Task: give the experimental result for ZnSe (P63mc, wurtzite, direct, 300 K).
Answer: band gap 2.79 eV

Task: give the experimental result for GaAs0.1Sb0.9 (polycrystal, optical, 300 K).
Answer: band gap 0.7 eV

Task: give the experimental result for AgI (cubic).
Answer: band gap 2.8 eV

Q: What band gap has been measured for InSb (F-43m, zinc blende)?
A: 0.17 eV.

Q: What band gap has been measured for TiO2 (I41/amd, anatase, crystalline)?
A: 3.2 eV.

Task: give the experimental result for In2Te3 (sphalerite).
Answer: band gap 1.04 eV

Q: What band gap has been measured for Hg0.67Cd0.33Te (direct, optical absorption, 8 K)?
A: 0.3 eV.

Q: What band gap has been measured for TlGaS2 (direct)?
A: 2.45 eV.